When Al2O3 (ceramic, sintered, 99.5-99.8% pure, 3.82-3.90 g/cm3, 1073 K) is measured, the thermal conductivity is 8 W/(m K). Researchers measured Ca3Co4O9 (ceramic, sintered pellet, p-type, 873 K) and found that its thermal conductivity is 1.01 W/(m K). When Bi2Te3 is measured, the thermal conductivity is 1.75 W/(m K). When Fe (technically pure, 293 K) is measured, the thermal conductivity is 75 W/(m K). Researchers measured Al2O3 (refractory material, 873.2 K) and found that its thermal conductivity is 9.2 W/(m K). When Pu (77 K) is measured, the thermal conductivity is 2.8 W/(m K). Researchers measured Si (listed as n-Si, 300 K) and found that its thermal conductivity is 150 W/(m K). Researchers measured C (graphite, pyrolytic graphite, parallel to layers, in the basal plane, 1000 K) and found that its thermal conductivity is 534 W/(m K). Researchers measured SiC (ceramic, 97% dense, 773 K) and found that its thermal conductivity is 65 W/(m K). Researchers measured Co (polycrystal, 80 K) and found that its thermal conductivity is 190 W/(m K). Researchers measured Si3N4 (β, along c) and found that its thermal conductivity is 180 W/(m K). When Be2C (antifluorite, 373 K) is measured, the thermal conductivity is 22.6 W/(m K). When Cu (99.9% pure, 773 K) is measured, the thermal conductivity is 360 W/(m K). Researchers measured Th (α, 1000 K) and found that its thermal conductivity is 57.8 W/(m K). When Ti0.267Zr0.267Hf0.267V0.1Ta0.1CoSb (polycrystal, half-Heusler, lattice part, n-type, approximate, 323 K) is measured, the thermal conductivity is 3.3 W/(m K). Researchers measured Mg (373 K) and found that its thermal conductivity is 157 W/(m K). Researchers measured Ni0.76Al0.24 (1000 K) and found that its thermal conductivity is 32.7 W/(m K). Researchers measured Be (fibre) and found that its thermal conductivity is 180 W/(m K). Researchers measured Pb (99+% purity, 293 K) and found that its thermal conductivity is 33 W/(m K). When Ge15Sb29Te56 (bulk) is measured, the thermal conductivity is 2 W/(m K). Researchers measured Bi2Te3 (parallel to cleavage plane, in the basal plane) and found that its thermal conductivity is 1.8 W/(m K). When (SnS)1.2(TiS2)2 (lattice part, in-plane, in the basal plane, 670 K) is measured, the thermal conductivity is 0.9 W/(m K). When BeO (1000 K) is measured, the thermal conductivity is 47 W/(m K). When Mg2Al4Si5O18 (ceramic, cordierite, bulk density 2.3 g/cm3, 0-1% water absorption, 573 K) is measured, the thermal conductivity is 2.59 W/(m K). Researchers measured SiO2 (amorphous, highest-purity specimen, 600 K) and found that its thermal conductivity is 1.87 W/(m K). Researchers measured SiN1.1 (amorphous, film, low-stress microscale sample) and found that its thermal conductivity is 3.2 W/(m K). Researchers measured Y3Al5O12 (garnet, laser rod material) and found that its thermal conductivity is 13 W/(m K). When Cd (373 K) is measured, the thermal conductivity is 95 W/(m K). When Cu (RRR=100, 160 K) is measured, the thermal conductivity is 415 W/(m K). When InAs (zincblende, 298 K) is measured, the thermal conductivity is 27 W/(m K). When Si3N4 (ceramic, hot pressed, density 3.27 g/cm3) is measured, the thermal conductivity is 29 W/(m K). When Ag (99.90% pure, 293 K) is measured, the thermal conductivity is 411 W/(m K).